In the laboratory, Hf (hcp) shows a shear modulus of 56 GPa. According to lab measurements, Gd has a shear modulus of 21.8 GPa. According to lab measurements, Mg1.8Fe0.2SiO4 (olivine, isotropic average, 1000 K) has a shear modulus of 68.5 GPa. According to lab measurements, Ni79P21 (amorphous, 523 K) has a shear modulus of 37.2 GPa. In the laboratory, CaMoO4 (Hill average from single-crystal elastic constants, 293 K) shows a shear modulus of 39.84 GPa. According to lab measurements, UO2 (polycrystal, cubic, isotropic average from single-crystal data, 293 K) has a shear modulus of 87 GPa. In the laboratory, Ca5Al2Sb6 shows a shear modulus of 24.8 GPa. In the laboratory, Sn (0 K) shows a shear modulus of 24.6 GPa.